{"formula": "Ge (for As)", "source": "experimental", "diffusion prefactor D0 [cm²/s]": 2.1}
{"formula": "Fe (Im-3m, bcc (α), measured above 200 °C, for H)", "source": "experimental", "diffusion prefactor D0 [cm²/s]": 0.0014}
{"formula": "Au0.97Al0.03 (polycrystal, for Al, 550 to 1150 K)", "source": "experimental", "diffusion prefactor D0 [cm²/s]": 0.0013}
{"formula": "Co0.493Al0.507 (Pm-3m, B2, for Co, 1273 to 1573 K)", "source": "experimental", "diffusion prefactor D0 [cm²/s]": 1.3}